Laboratory data

Sb2O3 (at 589 nm, valentinite, along c) by measurement -> refractive index 2.18
MgSiO3 (at 589 nm, enstatite, trace Fe, least principal value) by measurement -> refractive index 1.665